Task: give the experimental result for Fe3Al (Fm-3m, DO3, Fe_I site (4 Fe and 4 Al neighbours), spin moment, approximate, for Fe, 298 K).
Answer: ordered moment 1.64 μB

Q: What ordered moment has been measured for SmRu4P12 (filled skutterudite, from hyperfine-enhanced Sm nuclear contribution, not neutrons, for Sm)?
A: 0.29 μB.

Q: What ordered moment has been measured for MnGeN2 (for Mn, 298 K)?
A: 3.5 μB.

Task: give the experimental result for YbP (for Yb).
Answer: ordered moment 0.79 μB